Laboratory data

Measurements on Cr (Im-3m, bcc, lattice self-diffusion, for Cr) yield an activation energy of diffusion of 4.51 eV.
Measurements on ZrO2 (monoclinic, self-diffusion, pO2 1 atm, for O, 873 to 1273 K) yield an activation energy of diffusion of 1.9644 eV.
By experiment, one obtains for PbTe (for Sn, 773 to 1073 K) an activation energy of diffusion of 1.56 eV.
Measurements on V (Im-3m, bcc, for O) yield an activation energy of diffusion of 1.258 eV.
Measurements on Si (for H, 300 to 973 K) yield an activation energy of diffusion of 0.56 eV.
By experiment, one obtains for Fe (austenite, fcc, interstitial solute, for C) an activation energy of diffusion of 1.5 eV.
By experiment, one obtains for Si (intrinsic, inert-ambient term, for P) an activation energy of diffusion of 3.51 eV.
By experiment, one obtains for CsCl (for Cl, 553 to 733 K) an activation energy of diffusion of 1.27 eV.
By experiment, one obtains for PbO (polycrystal, yellow, for Pb, 761 to 873 K) an activation energy of diffusion of 2.8 eV.
Measurements on Si (amorphous, film, a-Si:H, 10 at.% H, n-type, 1e-3 PH3/SiH4 in gas, corrected to 1000 A diffusion distance, for H) yield an activation energy of diffusion of 1.5 eV.
By experiment, one obtains for Si (for Sb) an activation energy of diffusion of 3.89 eV.
Measurements on Al (Fm-3m, fcc, for Al) yield an activation energy of diffusion of 1.3963 eV.